formula, source, solid solubility [per cm³]
"Si (for B, 1473 K)", measured, 3.3e+20
"SiO2 (amorphous, counted as P2O5 units, for P2O5, 1373 K)", measured, 2.5e+18
"SiC (maximum, at high growth temperature, for B)", measured, 2.5e+20
"SiC (P63mc, (0001) face, 6H, carbon face, for N, 2273 K)", measured, 4.8e+20
"Si (for P, 1473 K)", measured, 1.4e+21
"Si (in Si regrown from Al-Si melt on cooling after firing, for Al)", measured, 5e+18
"Si (at high temperature near the melting point, for B)", measured, 1e+21
"Si (for Ga, 1523 K)", measured, 4e+19
"SiC (maximum, at high growth temperature, for Al)", measured, 2e+21
"Si (maximum equilibrium (retrograde) solubility, for As)", measured, 1.8e+21
"Si (maximum, for Mn)", measured, 4e+16
"SiC (grown by sublimation from N2, for N, 2823 K)", measured, 3e+19
"SiC (P63mc, 6H, maximum, above 2500 C, for Sn)", measured, 1e+16
"Si (extrinsic p-type, doped 8e19 cm-3 B, for Fe, 973 K)", measured, 3e+13
"Si (maximum equilibrium (retrograde) solubility, for P)", measured, 1.3e+21
"PbS (saturation of interstitial Cu+, for Cu)", measured, 3e+18